Laboratory data

KEuP4O12 (α) by measurement -> monoclinic angle β 91.5 °
ZnWO4 (sanmartinite, wolframite type) by measurement -> monoclinic angle β 89.36 °
KHgSbS3 (monoclinic) by measurement -> monoclinic angle β 105.78 °
Na5Fe3F14 (α, 298 K) by measurement -> monoclinic angle β 90 °
La0.9Ca0.1Mn0.9Li0.1O3 (ceramic, monoclinic, nominal composition, minute unidentified XRD peaks) by measurement -> monoclinic angle β 90.43 °
Ca3Cu5Si9O26 (liebauite) by measurement -> monoclinic angle β 91.56 °
Cu2Mn3O8 (monoclinic) by measurement -> monoclinic angle β 103.31 °
PbIn2S4 (monoclinic) by measurement -> monoclinic angle β 95 °
NaAl(MoO4)2 (monoclinic) by measurement -> monoclinic angle β 90.01 °
Rb3H(SeO4)2 by measurement -> monoclinic angle β 102.91 °
Se (α-monoclinic) by measurement -> monoclinic angle β 90.81 °
Dy2O2SO4 (powder) by measurement -> monoclinic angle β 107.48 °
Hg2(OHg)2(NO3)2 (P21/c setting) by measurement -> monoclinic angle β 98.84 °
BaCsP3O9(H2O)2 (293 K) by measurement -> monoclinic angle β 101.18 °
Mo2.065S3 (average subcell) by measurement -> monoclinic angle β 102.4 °
Bi5Cu3S9 by measurement -> monoclinic angle β 100.2 °
Ba3Sn2S7 by measurement -> monoclinic angle β 100.77 °
NH4Sm(SO4)2(H2O)4 (powder, monoclinic) by measurement -> monoclinic angle β 96.9 °
SNBr0.25 (brominated (SN)x, annealed at 85 C, first crystal) by measurement -> monoclinic angle β 109.5 °
CaCO3 (vaterite, monoclinic cell) by measurement -> monoclinic angle β 118.94 °
K1.25Pb3.50Bi7.25Se15 (monoclinic) by measurement -> monoclinic angle β 98.85 °
Bi6Mo2O15 by measurement -> monoclinic angle β 102.93 °
BaFe2F7 (BaMnFeF7 type) by measurement -> monoclinic angle β 94.83 °
Cu6Si2S7 (mC60) by measurement -> monoclinic angle β 92.08 °